Laboratory data

By experiment, one obtains for Ag (Fm-3m, fcc) a pressure derivative of the bulk modulus of 5.9.
By experiment, one obtains for Mg3Al2Si3O12 (pyrope, garnet, with K0 = 175 GPa) a pressure derivative of the bulk modulus of 4.5.
Measurements on MgO (adiabatic) yield a pressure derivative of the bulk modulus of 4.2.
By experiment, one obtains for KI (8-coordinate, high-pressure phase) a pressure derivative of the bulk modulus of 4.3.
Measurements on UO2 (Fm-3m, uraninite, adiabatic) yield a pressure derivative of the bulk modulus of 4.7.
Measurements on AgCl0.391Br0.609 (Fm-3m, rock salt, adiabatic modulus, 298 K) yield a pressure derivative of the bulk modulus of 6.7.
By experiment, one obtains for H2 (solid, isothermal, Vinet fit to 5.4-26.5 GPa data, 4 K) a pressure derivative of the bulk modulus of 7.2.
By experiment, one obtains for W a pressure derivative of the bulk modulus of 3.8.
By experiment, one obtains for Au a pressure derivative of the bulk modulus of 6.3.
By experiment, one obtains for PtC a pressure derivative of the bulk modulus of 5.2.
By experiment, one obtains for KBr (Fm-3m, NaCl structure, isothermal, dB_T/dP, 298 K) a pressure derivative of the bulk modulus of 5.5.
By experiment, one obtains for FeO (wustite, isothermal) a pressure derivative of the bulk modulus of 4.9.